formula, source, thermal conductivity [W/(m K)]
"PbS (lattice part, extrapolated to zero carrier concentration)", experimental, 2.38
Rh (1500 K), experimental, 110
"Ba8Ga16Si30 (type I clathrate, lattice part, 10 K)", experimental, 1.2
"ZnS (Cr-doped laser crystal, 298 K)", experimental, 27
Ru, experimental, 106
"GaN (film, MOVPE lateral overgrowth, lowest dislocation density, in the basal plane, 80 K)", experimental, 1000
"Al2O3 (highest-purity specimen, 1200 K)", experimental, 7
"SiO2 (quartz, in the basal plane, 88.7 K)", experimental, 21.6
"Ti4AlN2.9 (413 MAX phase, 298 K)", experimental, 12
Ti (1273 K), experimental, 22.5
KF (300 K), experimental, 8.3
Al2TiO5 (ceramic), experimental, 1.5
"Y2.7Yb0.3Al5O12 (Ia-3d, garnet, 10 at% Yb, approximate)", experimental, 4.8
"(SnS)1.2(TiS2)2 (misfit layered, lattice part, in the basal plane, 670 K)", experimental, 0.9
"Al2O3 (R-3c, corundum (ruby), Cr-doped (ruby))", experimental, 28
"Sn (white tin, 293 K)", experimental, 66.9
"Y2.7Yb0.3Al5O12 (Ia-3d, garnet, 10 at% Yb-doped, approximate)", experimental, 4.8
NbN0.75 (100 K), experimental, 13.8
Si (900 K), experimental, 36
Cu (350 K), experimental, 396
Zr0.913Y0.087O1.957 (approximate), experimental, 2.3
"ZrB2 (ceramic, hot-pressed at 1800 C, no additive, 673 K)", experimental, 53
TiO2 (ceramic), experimental, 11
"Se (trigonal (point group 32), in the basal plane, 273 K)", experimental, 1.37
"BN (monolayer, hexagonal, suspended single layer, in the basal plane, 298 K)", experimental, 751
ZrO2 (373 K), experimental, 1.9
"SiC (ceramic, hot-pressed, <1% porosity)", experimental, 65
Cd (hcp), experimental, 103
"Ag (99.999%, annealed, 200 K)", experimental, 410
"SnO2 (along [001], 1173 K)", experimental, 11.6
"KAl3Si3O10(OH)2 (muscovite, parallel to cleavage plane, average, in the basal plane)", experimental, 3.89
"Al (99.996% purity, 298 K)", experimental, 237